## CaMgSi2O6 (at 589 nm, diopside, single value)
Measured results
refractive index: 1.68

## Ge (at 4300 nm)
Measured results
refractive index: 4.021

## AlP
Measured results
refractive index: 3